Reported measurements

As2O3 (monoclinic, stable) | experimental | formation enthalpy -148 kcal/mol